| compound | diffusion coefficient [cm²/s], experimental |
|---|---|
| Cu (interdiffusion, 15-20.7 at.% Al initially, for Al, 773 K) | 1.7e-12 |
| Pb (Fm-3m, fcc, for Pb, 500 K) | 7.32e-12 |